The forbidden gap of BiMn2O5 is 1.2 eV. RuBi3 is a metallic conductor, and has no forbidden gap.